Experiment gives ZnO ((0001) face, Zn-polar, ideality factor 1.0, with Ir) a Schottky barrier for electrons of 1 eV.